Values from experiment

compound	Curie temperature (experimental) [K]
MnFeF5(H2O)2 (ferrimagnetic ordering, printed as T_N)	38
CsFeF3 (approximate)	58
Mn2Sb (Cu2Sb type)	550
PuH2.74	107
La1.2Sr1.8Mn2O7 (I4/mmm)	120
La0.7Sr0.3Mn0.9Cr0.1O3	326
UNi2 (polycrystal, Laves phase)	27
Fe2O3 (γ)	973
Fe2TiO4 (Fd-3m, inverse spinel, weak ferromagnetism from canted sublattices, approximate)	142
Pt0.9894Co0.0106 (polycrystal, zero field, annealed wire)	14.2
EuFe2P2 (Eu sublattice ordering, approximate)	30
La0.7Sr0.3Mn0.5Cr0.5O3	226
Ni3(Cr(CN)6)2(H2O)12	53
Ni0.6Mg0.4Fe2O4 (Fd-3m, ceramic, spinel, slowly cooled (annealed))	778
Cr0.15(Bi0.1Sb0.9)1.85Te3 (film, approximate, 5 quintuple layers thick on SrTiO3)	15
EuS	15
Fe3O4 (magnetite)	869
Cr0.264Fe0.736 (approximate)	870
Co2MnSn	826
Fe2MnSi	219
Er (conical helix to complex oscillation transition)	20
Mg1.1Fe1.8Ti0.1O4 (Fd-3m, polycrystal, spinel, quenched from 1200 C)	560
CeFe11TiN1.6 (tetragonal)	719
FeNi3	865